Laboratory data

Experiment gives BaPdF4 (I4/mcm, KBrF4 type) a density of 5.16 g/cm³. Experiment gives Mg3Si2O5(OH)4 (antigorite) a density of 2.61 g/cm³. Experiment gives CaS (Fm-3m, cubic) a density of 2.6 g/cm³. Experiments find that Lu3Al5O12 (Ia-3d, Ce3+-activated phosphor) has a density of 6.68 g/cm³. Experiments find that CsCdHoTe3 (orthorhombic, X-ray density) has a density of 5.977 g/cm³. Experiments find that NaHSO4 (given as specific gravity) has a density of 2.435 g/cm³. Experiments find that UO2Cl2 (Pnma) has a density of 5.28 g/cm³. Experiments find that Fe3(SiFe)O5(OH)4 (cronstedtite, printed as specific gravity) has a density of 3.35 g/cm³. Experiment gives Ta (initial density of shock samples) a density of 16.654 g/cm³. Experiment gives FeSiO3 (ferrosilite, orthorhombic pyroxene, 298 K) a density of 4.002 g/cm³. Experiment gives CdS (cubic) a density of 4.82 g/cm³. Experiments find that As (grey) has a density of 5.87 g/cm³. Experiment gives Li3PO4(H2O) (288 K) a density of 2.4 g/cm³. Experiments find that CaAl2(CO3)2(OH)4(H2O)3 (alumohydrocalcite, specific gravity) has a density of 2.23 g/cm³. Experiment gives Mo2C (hexagonal densely packed) a density of 9.06 g/cm³. Experiment gives Cu2ZnSnS4 (tetragonal) a density of 4.49 g/cm³.